Tl2SnTe5
Band gap: 0.25 eV

Tl2S5
Band gap: 1.5 eV